BN (298 K) | experimental | heat capacity 19.72 J/(mol K)
La | experimental | heat capacity 24.9 J/(mol K)
Fe0.947O (wüstite, 298 K) | experimental | heat capacity 48.12 J/(mol K)
Ni (293 K) | experimental | heat capacity 27.3 J/(mol K)
Cu (approximate, 293 K) | experimental | heat capacity 24.1 J/(mol K)
Sb2S3 (black, 298 K) | experimental | heat capacity 120 J/(mol K)
Ge (298 K) | experimental | heat capacity 22.9 J/(mol K)
MgSiO3 (enstatite, 300 K) | experimental | heat capacity 82.5 J/(mol K)
Gd (273 K) | experimental | heat capacity 46.72 J/(mol K)
Al2O3 (sapphire, 310 K) | experimental | heat capacity 74 J/(mol K)
Na2Si2O5 (298 K) | experimental | heat capacity 156.5 J/(mol K)
Ru (293 to 373 K) | experimental | heat capacity 24.4 J/(mol K)
Pt (Fm-3m, fcc, 273 K) | experimental | heat capacity 25.8 J/(mol K)
Rh (293 K) | experimental | heat capacity 25.5 J/(mol K)
In (face-centered tetragonal) | experimental | heat capacity 26.4 J/(mol K)
Ce (Fm-3m, fcc, 293 K) | experimental | heat capacity 26.38 J/(mol K)
Sn (commercial purity, 298 K) | experimental | heat capacity 26.4 J/(mol K)
Ag (average value for solid) | experimental | heat capacity 25.9 J/(mol K)
SiO2 (amorphous) | experimental | heat capacity 44.4 J/(mol K)
BeO (bromellite, 298 K) | experimental | heat capacity 25.56 J/(mol K)
Bi (rhombohedral, 298 K) | experimental | heat capacity 25.5 J/(mol K)
La (273 to 373 K) | experimental | heat capacity 26 J/(mol K)
K2CO3 (powder, 298.15 K) | experimental | heat capacity 114.44 J/(mol K)
Cs (Im-3m, bcc) | experimental | heat capacity 31.1 J/(mol K)
Al2O3 (corundum, 99% Al2O3, 293 K) | experimental | heat capacity 77 J/(mol K)
K3AsO4 (298 K) | experimental | heat capacity 172.29 J/(mol K)
Cr (mean over 0-100 C, 273 to 373 K) | experimental | heat capacity 22.4 J/(mol K)
TiSi (298 K) | experimental | heat capacity 45.4 J/(mol K)
CaSO4(H2O)0.5 (298 K) | experimental | heat capacity 119.4 J/(mol K)
U3O8 (298.15 K) | experimental | heat capacity 237 J/(mol K)
CoAsS (cobaltite, mean over 0-100 C, 273 to 373 K) | experimental | heat capacity 68.7 J/(mol K)
Ni (film, electrodeposited, bright bath, mean over range, 273 to 367 K) | experimental | heat capacity 26.6 J/(mol K)